In the laboratory, Ba0.54Sr0.46Nb2O6 (on cooling) shows a ferroelectric Curie temperature of 124 °C.

In the laboratory, KBa5TiNb9O30 (tungsten-bronze type, ferroelectricity marked uncertain) shows a ferroelectric Curie temperature of 290 °C.